formula & method & formation enthalpy [kcal/mol] \\
\hline
WSi2 (I4/mmm, MoSi2 type, 298 K) & experiment & -22.4 \\
PdO (298 K) & experiment & -26.9 \\